Experimental results

## Fe2F5(H2O)7 (Fe3+ second of two fitted sites, for Fe, 298 K)
Experimental results
quadrupole splitting: 0.817 mm/s

## FeCO3 (siderite, for Fe)
Experimental results
quadrupole splitting: 1.81 mm/s

## Fe2TiO5 (powder, pseudobrookite, orthorhombic, 4c site, prepared at 800 °C for 20 h, for Fe, 298 K)
Experimental results
quadrupole splitting: 0.54 mm/s

## YBa2Cu3O7 (dilute Fe dopant, site C (quasi-octahedral chain site), oxygen content 7-δ, for Fe)
Experimental results
quadrupole splitting: 1.14 mm/s

## HoRhSn (P-62m, Fe2P type, total splitting eqQ/2, for Sn, 295 K)
Experimental results
quadrupole splitting: 0.68 mm/s

## Ag5Fe3F14 (for Fe, 300 K)
Experimental results
quadrupole splitting: 0.817 mm/s

## FeTiO3 (R-3, ilmenite, Fe2+, for Fe, 298 K)
Experimental results
quadrupole splitting: 0.71 mm/s

## YSr2Cu2.7Fe0.3O7 (doublet I, square-planar Cu(1) site; oxygen content nominal, for Fe, 298 K)
Experimental results
quadrupole splitting: 1.71 mm/s

## Fe1.05Te (excess interstitial Fe2 site, four-doublet fit, for Fe, 298 K)
Experimental results
quadrupole splitting: 0.104 mm/s

## CaLaBaCu2.91Fe0.09O7 (P4/mmm, doublet B, Fe at Cu(1) site, fivefold pyramidal oxygen coordination, for Fe, 298 K)
Experimental results
quadrupole splitting: 1.15 mm/s

## CaFeAlSiO6 (pyroxene, octahedral Fe3+, for Fe, 298 K)
Experimental results
quadrupole splitting: 0.99 mm/s

## TlAsSe2 (Sn impurity probe, for Sn, 80 K)
Experimental results
quadrupole splitting: 0.4 mm/s

## FeCoF5(H2O)7 (for Fe, 80 K)
Experimental results
quadrupole splitting: 0.58 mm/s

## Fe2O3 (R-3c, polycrystal, α, haematite, quadrupole shift of magnetic sextet, for Fe, 300 K)
Experimental results
quadrupole splitting: 0.15 mm/s

## Ti0.72Fe2.28O4 (Fd-3m, spinel, Fe3+ doublet, paramagnetic state, for Fe, 423 K)
Experimental results
quadrupole splitting: 0.06 mm/s

## Te (trigonal, for Te)
Experimental results
quadrupole splitting: 7.74 mm/s

## Ca0.5La0.5FeO2.701 (powder, perovskite, octahedral Fe2+, S=0, for Fe)
Experimental results
quadrupole splitting: 0.685 mm/s

## FeNb0.5W0.5O4 (intermediate-valence Fe doublet, for Fe, 300 K)
Experimental results
quadrupole splitting: 1.09 mm/s

## ZnFeF5(H2O)2 (Fe3+ site, for Fe, 293 K)
Experimental results
quadrupole splitting: 0.59 mm/s

## CsAuF4 (liquid helium temperature, for Au)
Experimental results
quadrupole splitting: 0.75 mm/s

## KMg3AlSi3O10(OH)2 (phlogopite, Fe2+ substituent, trans octahedral site, for Fe, 298 K)
Experimental results
quadrupole splitting: 2.2 mm/s

## MgFe2O4 (Fd-3m, spinel, tetrahedral A site, magnetic sextet, for Fe, 78 K)
Experimental results
quadrupole splitting: 0.01 mm/s

## Fe1.6SiO4 (olivine, octahedral Fe3+, for Fe, 290 K)
Experimental results
quadrupole splitting: 0.91 mm/s

## Fe2O3 (R-3c, hematite, for Fe, 300 K)
Experimental results
quadrupole splitting: 0.2 mm/s

## Ti0.959Fe0.041 (powder, β, for Fe, 1173 K)
Experimental results
quadrupole splitting: 0.28 mm/s

## Gd2Fe14B (16k1 site, for Fe, 85 K)
Experimental results
quadrupole splitting: 0.367 mm/s

## Fe3(SiO4)2 (laihunite, Fe3+ at M2, for Fe)
Experimental results
quadrupole splitting: 0.91 mm/s

## GdCo3FeB (6i site, for Fe, 298 K)
Experimental results
quadrupole splitting: 0.89 mm/s

## FeSi2 (β, site b; milled and annealed, for Fe, 300 K)
Experimental results
quadrupole splitting: 0.32 mm/s

## AlFeF5(H2O)2 (for Fe, 293 K)
Experimental results
quadrupole splitting: 2.4 mm/s

## CeFe4P12 (Im-3, filled skutterudite, for Fe, 300 K)
Experimental results
quadrupole splitting: 0.38 mm/s

## BaFe12O19 (ceramic, 4f1 tetrahedral site, for Fe)
Experimental results
quadrupole splitting: 0.097 mm/s